## PrCoO3 (powder, fit above 700 K)
Experimental results
Curie-Weiss temperature: -524 K